[experimental] W2C: unit cell = a = 2.995 Å, c = 4.726 Å
[experimental] Fe2Pr (P63/mmc, MgZn2 type (C14)): unit cell = a = 5.26 Å, c = 8.62 Å
[experimental] KMnF4(H2O) (powder, 100 K): unit cell = a = 13.781 Å, b = 6.16 Å, c = 10.376 Å
[experimental] BaSrFe4O8 (P-31m, powder, BaCaFe4O8 type): unit cell = a = 5.45 Å, c = 8.101 Å
[experimental] NaAl11O17 (P63/mmc, β-alumina): unit cell = a = 5.594 Å, c = 22.53 Å
[experimental] SnS2 (hexagonal): unit cell = a = 3.65 Å, c = 5.88 Å
[experimental] CaMoO3 (monoclinic perovskite): unit cell = a = 7.8 Å, b = 7.77 Å, c = 7.8 Å
[experimental] Cd3As2 (Fm-3m, β, face-centred cubic, 868 K): unit cell = a = 6.403 Å
[experimental] CrO(OH) (guyanaite): unit cell = a = 4.857 Å, b = 4.295 Å, c = 2.958 Å
[experimental] Tc (P63/mmc, hcp (Mg type), 298 K): unit cell = a = 2.738 Å, c = 4.393 Å
[experimental] Mn5Si5O15 (rhodonite, P-1 cell setting): unit cell = a = 7.616 Å, b = 11.851 Å, c = 6.707 Å
[experimental] Bi2Se3: unit cell = a = 4.14 Å, c = 28.59 Å
[experimental] PbHfS3 (orthorhombic): unit cell = a = 8.995 Å
[experimental] Na2Ba4Ga2Sb6 (orthorhombic): unit cell = a = 12.347 Å, b = 10.662 Å, c = 13.834 Å
[experimental] C28.6CdBr2.1 (stage 3 graphite intercalation compound, c-axis identity period (layer repeat)): unit cell = c = 16.62 Å
[experimental] ZrC (cubic, 298 K): unit cell = a = 4.696 Å
[experimental] Er1.5Pr0.5Fe14C (tetragonal): unit cell = a = 8.755 Å, c = 11.838 Å
[experimental] KGdP4O12 (α): unit cell = a = 7.23 Å, b = 8.35 Å, c = 7.92 Å
[experimental] Pb24Ag0.2Sn8.8Sb7.8Fe3.74S55.6 (potosiite, full coincidence unit cell): unit cell = c = 188.06 Å
[experimental] Ce5Si3 (II, Laue group 4/mmm): unit cell = a = 11.01 Å, c = 4.03 Å
[experimental] WC0.986 (α, hexagonal): unit cell = a = 2.9 Å, c = 2.83 Å
[experimental] Ir4Ge5 (P-4c2, 298 K): unit cell = c = 18.361 Å
[experimental] NbSe2Cl2 (NbS2I2 type, triclinic): unit cell = a = 6.538 Å, b = 7.261 Å, c = 6.35 Å
[experimental] Rh(H2O)6(ClO4)3 (powder, face-centred cubic): unit cell = a = 11.16 Å